By experiment, one obtains for Al2O3 (ceramic, typical matrix material value) a Young's modulus of 380 GPa. By experiment, one obtains for Fe (along [100]) a Young's modulus of 132 GPa. Measurements on Ni (220 K) yield a Young's modulus of 230 GPa. Measurements on K0.5Na0.5NbO3 (ceramic, 298 K) yield a Young's modulus of 102 GPa. Measurements on Sm0.20Y0.80S (Fm-3m, polycrystal, NaCl type) yield a Young's modulus of 122 GPa. By experiment, one obtains for C (film, diamond, polycrystalline MPACVD film on silicon, 1-8 um thick) a Young's modulus of 785 GPa. By experiment, one obtains for Zr2Be17 (1783 K) a Young's modulus of 69 GPa. By experiment, one obtains for U a Young's modulus of 190 GPa. Measurements on Ge (cubic, 298 K) yield a Young's modulus of 130 GPa. Measurements on Al2O3 (ceramic, typical value, 298 K) yield a Young's modulus of 380 GPa. Measurements on Ti (120 K) yield a Young's modulus of 127 GPa. Measurements on Co0.4989Al0.5011 (Pm-3m, B2, dynamic modulus, 638 K) yield a Young's modulus of 270 GPa. By experiment, one obtains for Co77.5Si12.5B10 (amorphous, melt-spun wire) a Young's modulus of 190 GPa. By experiment, one obtains for Zn (along 70.2 deg from c) a Young's modulus of 124 GPa. Measurements on SiC (ceramic, 99.99% pure) yield a Young's modulus of 475 GPa. By experiment, one obtains for Ba8Al15Si31 (sample B, density 3.296 g/cm3, 298 K) a Young's modulus of 105 GPa. By experiment, one obtains for Pb a Young's modulus of 15 GPa. By experiment, one obtains for CoO (polycrystal, cubic, isotropic average from single-crystal data, 293 K) a Young's modulus of 186 GPa. Measurements on CrN (film, fcc, 298 K) yield a Young's modulus of 253 GPa. Measurements on Ca yield a Young's modulus of 20 GPa. Measurements on Pb (typical value) yield a Young's modulus of 16 GPa. Measurements on Ti3SnC2 (polycrystal, 312 MAX phase, 3 mN load, grains in multiphase sample, histogram peak) yield a Young's modulus of 245 GPa. Measurements on Dy2O3 (ceramic, pore-free) yield a Young's modulus of 170 GPa. By experiment, one obtains for TiN a Young's modulus of 418 GPa.